Reported measurements

compound	quadrupole splitting (measured) [mm/s]
Fe2O3 (α, for Fe, 300 K)	0.23
Gd2Fe14B (8j2 site, for Fe, 85 K)	0.642
FeSbS (gudmundite, for Fe, 79 K)	0.94
MgFeSiO4 (Pnma, powder, olivine, Fe2+ at M2, annealed at 500 C, for Fe, 573 K)	2.55
FeBr2(H2O)4 (for Fe, 298 K)	2.83
Ca2AlFeO5 (powder, brownmillerite, magnetic site 1 (larger field), for Fe, 298 K)	0.6
USn3 (powder, for Sn, 78 K)	1.38
Fe20Sb16O48S4 (apuanite, Fe3+, for Fe, 298 K)	0.47
CaLaBaCu2.85Fe0.15O7 (P4/mmm, doublet E, Fe clusters in Cu(1) sites, for Fe, 298 K)	0.58
LiFePO4 (triphylite, Fe2+ at Fe site, natural sample with 93% area, for Fe)	2.95
FeSO4(H2O)7 (melanterite, for Fe)	3.2
YCoFe3B (2c site, for Fe, 78 K)	1.035